## KCl (sylvite, Voigt-Reuss-Hill average, 298 K)
Lab-measured results
shear modulus: 9.4 GPa

## Dy (polycrystal, 300 K)
Lab-measured results
shear modulus: 27 GPa

## Er
Lab-measured results
shear modulus: 28 GPa

## Yb2O3 (cubic)
Lab-measured results
shear modulus: 76 GPa

## Gd2O3 (polycrystal, monoclinic, zero porosity, read from graph, 293 K)
Lab-measured results
shear modulus: 58 GPa

## Fe (293 K)
Lab-measured results
shear modulus: 81 GPa

## KI
Lab-measured results
shear modulus: 5.5 GPa

## Pb (298 K)
Lab-measured results
shear modulus: 8.2 GPa

## PbF2 (Fm-3m, β)
Lab-measured results
shear modulus: 23 GPa

## Mg1.86Fe0.14SiO4 (Pnma, polycrystal, olivine)
Lab-measured results
shear modulus: 79 GPa

## ZrO2 (P21/c, polycrystal, monoclinic, extrapolated to zero porosity)
Lab-measured results
shear modulus: 97 GPa

## Ti (300 K)
Lab-measured results
shear modulus: 40 GPa

## Pb(Zn0.3333Nb0.6667)0.92Ti0.08O3 (Hill average from multidomain crystal constants, tentative data)
Lab-measured results
shear modulus: 24 GPa

## SiO2 (amorphous, silica glass)
Lab-measured results
shear modulus: 30 GPa

## Cu (polycrystal, zero-point value, 0 K)
Lab-measured results
shear modulus: 50 GPa

## CaSO4(H2O)2 (gypsum, 298 K)
Lab-measured results
shear modulus: 15 GPa

## SrHfO3 (ceramic, orthorhombic perovskite, 91% dense, 298 K)
Lab-measured results
shear modulus: 88 GPa

## CaMgSi2O6 (diopside)
Lab-measured results
shear modulus: 64 GPa

## Al (cast)
Lab-measured results
shear modulus: 25 GPa

## Ti2O3
Lab-measured results
shear modulus: 94 GPa

## CaSO4(H2O)2 (gypsum, aggregate average from single-crystal constants, 298 K)
Lab-measured results
shear modulus: 15 GPa

## Fe2SiO4 (Pnma, fayalite (olivine), isotropic average, 298 K)
Lab-measured results
shear modulus: 51 GPa

## Au
Lab-measured results
shear modulus: 27 GPa

## SiO2 (amorphous, vitreous silica, under 100 ppm water, 873 K)
Lab-measured results
shear modulus: 33 GPa

## Pt0.749Rh0.251 (polycrystal, wire, 294 K)
Lab-measured results
shear modulus: 65 GPa

## Mg (polycrystal, 293 K)
Lab-measured results
shear modulus: 17 GPa

## Cr (cubic, 298 K)
Lab-measured results
shear modulus: 115 GPa

## NaCl (halite, isotropic polycrystalline average)
Lab-measured results
shear modulus: 15 GPa

## Pt (face-centered cubic)
Lab-measured results
shear modulus: 61 GPa

## Au (288 K)
Lab-measured results
shear modulus: 24 GPa

## (ZrO2)0.835(Y2O3)0.165 (Fm-3m, fluorite, Hill average from single-crystal constants, 298 K)
Lab-measured results
shear modulus: 88 GPa

## Pt (0 K)
Lab-measured results
shear modulus: 58 GPa